compound	linear thermal expansion coefficient (measured) [10⁻⁶/K]
AgBr (Fm-3m, 300 K)	33.8
Mn (100 K)	11.5
Au (100 K)	11.5
Al (344 K)	23
InP	4.55
TiO2 (ceramic, not stated whether mean up to T, 1273 K)	8
MgO (Fm-3m, NaCl type, mean coefficient on heating, labelled alpha-1000)	13.3
SrF2 (75 K)	5.2
Zr (α, linear term of polynomial, at 0 C, along c, 273 K)	9.213
Mo (bcc, 298 K)	5.3
MgAl2O4 (Fd-3m, spinel, 293 to 673 K)	8.1
B4C (hexagonal, 293 to 1273 K)	4.5
SiO2 (amorphous, quartz fiber)	0.54
CdSe (P63mc, wurtzite, along c, 300 K)	3
Yb2(WO4)3 (orthorhombic, along c, 473 to 1073 K)	-6.41
CaB6 (cubic, 298 to 1273 K)	5.85